Measured properties

composition	Seebeck coefficient (experimental) [μV/K]
Zr (older Pb reference scale, 80 K)	3
Ta5Ge3 (α)	-9.3